Experimental results

When KAlSi3O8 (microcline) is measured, the unit cell is a = 8.56 Å, b = 12.964 Å, c = 7.215 Å.